Measured properties

Measurements on Po (273 K) yield a resistivity of 42 μΩ cm.
By experiment, one obtains for K (273 K) a resistivity of 6.3 μΩ cm.
Measurements on Sb (ideal, residual resistivity subtracted, 273 K) yield a resistivity of 37.6 μΩ cm.
By experiment, one obtains for Tb (at standard temperature, along c) a resistivity of 101 μΩ cm.
Measurements on Sb (rhombohedral, in the basal plane, 293 K) yield a resistivity of 42.6 μΩ cm.
By experiment, one obtains for Cu (fcc, 500 K) a resistivity of 3.09 μΩ cm.
By experiment, one obtains for Hg (solid, 233.95 K) a resistivity of 25.5 μΩ cm.
By experiment, one obtains for K0.3MoO3 (conductivity, along b, 298 K) a resistivity of 3300 μΩ cm.